Experimental results

Measurements on NaAlSi3O8 (low albite, x2 parallel to b, x1 perpendicular to b and c) yield an elastic constant C15 of -2.4 GPa.

Measurements on SiO2 (coesite, 298 K) yield an elastic constant C15 of -36 GPa.

Measurements on NaAlSi3O8 (low albite, triclinic; x2 parallel to b, x1 perpendicular to b and c) yield an elastic constant C15 of -2.4 GPa.